Values from experiment

| compound | ordered moment [μB], measured |
|---|---|
| YBa2Cu2.52Fe0.48O6.4 (saturation, M1 site (Cu1 chains), site average with Fe, for Cu) | 0.16 |